Values from experiment

Experiment gives LiBr a Schottky defect formation energy of 173 kJ/mol. Experiments find that KF (Fm-3m, sodium chloride structure) has a Schottky defect formation energy of 262 kJ/mol. Experiment gives KCl a Schottky defect formation energy of 230 kJ/mol. Experiments find that LiBr has a Schottky defect formation energy of 180 kJ/mol.